- SiO2 (amorphous, fused silica, labelled Cv in source, 300 K): heat capacity (experimental) 46.5 J/(mol K)
- Al2O3 (ceramic, typical alumina ceramic): heat capacity (experimental) 85 J/(mol K)
- AgBr: heat capacity (experimental) 50.6 J/(mol K)
- GdNi5 (298.15 K): heat capacity (experimental) 150.4 J/(mol K)
- LiBr (298 K): heat capacity (experimental) 51.9 J/(mol K)
- C (diamond, 298 K): heat capacity (experimental) 6 J/(mol K)
- Ho2O3: heat capacity (experimental) 114.96 J/(mol K)
- ZrCl2 (298.15 K): heat capacity (experimental) 73.6 J/(mol K)
- KMnO4 (Pnma, orthorhombic, H0_2, 298 K): heat capacity (experimental) 119.2 J/(mol K)
- CaMgSi2O6 (diopside, 298 K): heat capacity (experimental) 166.36 J/(mol K)
- LiCl: heat capacity (experimental) 50.04 J/(mol K)
- P (crystalline): heat capacity (experimental) 22.5 J/(mol K)
- Be (polycrystal, commercial grade I-70A): heat capacity (experimental) 16.45 J/(mol K)
- Si3N4 (ceramic, 293 K): heat capacity (experimental) 84 J/(mol K)
- BeO (273 to 373 K): heat capacity (experimental) 25.86 J/(mol K)
- Co (273 K): heat capacity (experimental) 24.2 J/(mol K)
- Se (metallic): heat capacity (experimental) 25.3 J/(mol K)
- Y3Al5O12 (garnet, Nd-doped, 300 K): heat capacity (experimental) 350 J/(mol K)
- CsBO2 (298.15 K): heat capacity (experimental) 69.49 J/(mol K)
- SrSO4: heat capacity (experimental) 100 J/(mol K)
- Au (typical value, moderate temperatures): heat capacity (experimental) 25 J/(mol K)
- BaO (300 K): heat capacity (experimental) 47.34 J/(mol K)
- Mg7Si2O8(OH)6 (phase A, 298 K): heat capacity (experimental) 462.4 J/(mol K)
- Na2O2 (α, 298.15 K): heat capacity (experimental) 89.266 J/(mol K)